Measured properties

formula	density (experimental) [g/cm³]
PuI3 (orthorhombic, 293 K)	6.92
BaTiO3 (perovskite)	6.04
Mg3B7O13Cl (boracite, orthorhombic)	2.89
CuI	5.7
Y2(SiO4)(CO3) (P-1, iimoriite-(Y), measured specific gravity, natural mineral)	4.47
Al (polycrystal, sheet, specific gravity)	2.67
Lu2SiO5 (Ce-doped scintillator)	7.35
Cu2SrGeS4 (trigonal, experimental density)	4
Tm (298 K)	9.294
LuB12 (cubic)	4.87
Hg6Si2O7 (edgarbaileyite, calculated from cell data)	9.11
CaFeSi2O6 (hedenbergite, monoclinic)	3.62